LaRh₂ has no band gap: it is a metal. Rh₃Te₄ is metallic, so its band gap is 0 eV.